{"formula": "Bi2Sr2Ca2Cu3O10 (oxygen content 10+delta)", "source": "experimental", "superconducting temperature [K]": 113}
{"formula": "La3S4 (6.5e+21 carriers per cm³)", "source": "experimental", "superconducting temperature [K]": 8.25}
{"formula": "NbRu3 (cubic, synthesised at 10 GPa, 1350 C)", "source": "experimental", "superconducting temperature [K]": 16}
{"formula": "V3Si (crystalline)", "source": "experimental", "superconducting temperature [K]": 17}
{"formula": "Ag0.185Zn0.815", "source": "experimental", "superconducting temperature [K]": 0.12}
{"formula": "LiC2 (pressurized to about 3 GPa, quenched to ambient pressure at low temperature)", "source": "experimental", "superconducting temperature [K]": 2}
{"formula": "La1.85Ba0.15CuO4 (approximate composition and value)", "source": "experimental", "superconducting temperature [K]": 35}
{"formula": "K0.8La0.2BiO3 (cubic perovskite)", "source": "experimental", "superconducting temperature [K]": 12}
{"formula": "YBa2Cu4O8 (intrinsically underdoped)", "source": "experimental", "superconducting temperature [K]": 80}
{"formula": "NbC", "source": "experimental", "superconducting temperature [K]": 11.1}
{"formula": "YBa2Cu3O7 (film, resistive midpoint, laser-deposited c-axis film on NdGaO3)", "source": "experimental", "superconducting temperature [K]": 90.3}
{"formula": "YBa2Cu3O7 (film, 200 nm film on SrRuO3/LaNiO3/Ni tape)", "source": "experimental", "superconducting temperature [K]": 91}
{"formula": "IrSiZr (C37-oP12 (Co2Si))", "source": "experimental", "superconducting temperature [K]": 2.04}
{"formula": "Rh2Ba", "source": "experimental", "superconducting temperature [K]": 6}
{"formula": "V3Ge0.1Si0.9", "source": "experimental", "superconducting temperature [K]": 14}
{"formula": "Nb0.9Rh1.1 (AuCd type (oP4))", "source": "experimental", "superconducting temperature [K]": 3.07}